composition, source, Seebeck coefficient [μV/K]
"Pb0.99Cd0.01Se (8.4e+19 carriers per cm³, face-centred cubic, n-type, 1% Sb-doped, 298 K)", measured, -47
Pd (573.1 K), measured, -18.9